Ba (upper Ba transition, 298 K) | lab-measured | transition pressure 12.3 GPa
Al2O3 (R-3c, corundum, to Rh2O3-II type, 1200 K) | lab-measured | transition pressure 95 GPa
CaZrF6 (cubic ReO3-type, onset of disordering) | lab-measured | transition pressure 0.4 GPa
ZnS (on increasing pressure, 298 K) | lab-measured | transition pressure 15.4 GPa
KNO3 (II, to III, 333.2 K) | lab-measured | transition pressure 0.23 GPa
CaCO3 (R-3c, calcite (CaCO3-I), to CaCO3-II, 298 K) | lab-measured | transition pressure 1.6 GPa
ZnTe (F-43m, zincblende, to cinnabar structure (ZnTe-II)) | lab-measured | transition pressure 9.4 GPa
BaO (Fm-3m, rock-salt (B1), to NiAs-type (B8) structure) | lab-measured | transition pressure 10 GPa
SmTe (semiconducting, to metallic state) | lab-measured | transition pressure 4.5 GPa
CaCO3 (calcite I, to calcite II, 298 K) | lab-measured | transition pressure 1.45 GPa
Ce (γ (fcc), to α phase (fcc, isostructural)) | lab-measured | transition pressure 0.67 GPa
HgTe (F-43m, zincblende, to cinnabar structure, approximate) | lab-measured | transition pressure 1.25 GPa
AgNO3 (II-III phase boundary, 473 K) | lab-measured | transition pressure 3.72 GPa
InP (structural phase transition) | lab-measured | transition pressure 10.4 GPa
Gd2O3 (C-type cubic, to A-type hexagonal, approximate) | lab-measured | transition pressure 12 GPa
InP (F-43m, zincblende, to rock-salt (B1)) | lab-measured | transition pressure 10.9 GPa
Tm (volume-collapse transition to low-symmetry high-pressure structure) | lab-measured | transition pressure 120 GPa
NH4HSO4 (I, to II, 393 K) | lab-measured | transition pressure 0.175 GPa
InTaO4 (P2/c, wolframite, to post-wolframite, approximate) | lab-measured | transition pressure 15 GPa
Te (Te I, rh(3), to monoclinic sm(4) Te II, metallic, 298 K) | lab-measured | transition pressure 4 GPa
S (orthorhombic, to triclinic structure, 298 K) | lab-measured | transition pressure 5.3 GPa
SiC (6H, to sixfold-coordinated rock-salt structure, under shock) | lab-measured | transition pressure 105 GPa
CdTe (Cmcm, to uncharacterised structure, on pressure increase, 298 K) | lab-measured | transition pressure 42 GPa
InN (P63mc, wurtzite, to rocksalt) | lab-measured | transition pressure 11.6 GPa